FeOOH (Fe 2p3/2, for Fe) by measurement -> core-level binding energy 711.5 eV
KI (4d5/2, for I) by measurement -> core-level binding energy 49 eV
In2O3 (3p3/2, for In) by measurement -> core-level binding energy 667 eV
NbO2 (3d5/2, for Nb) by measurement -> core-level binding energy 205.7 eV
FePd(CN)6 (Fm-3m, Prussian Blue type, 2p3/2, for Fe) by measurement -> core-level binding energy 712.9 eV
Li (1s, relative to vacuum level, for Li) by measurement -> core-level binding energy 57.2 eV
Ca (2p3/2, for Ca) by measurement -> core-level binding energy 346.5 eV
TiO2 (film, O 1s, approximate peak position, ion-assisted film, for O) by measurement -> core-level binding energy 529.9 eV
Ag0.75Au0.25 (4d3/2, for Au) by measurement -> core-level binding energy 353.1 eV
Ga2O3 (3p3/2, for Ga) by measurement -> core-level binding energy 106 eV
Rh (M5, for Rh) by measurement -> core-level binding energy 307 eV
Pt(OH)2 (4f7/2, for Pt) by measurement -> core-level binding energy 72.6 eV